Bandgap
- LiCaAlF6: 12.65 eV
- LiCdP: 1.3 eV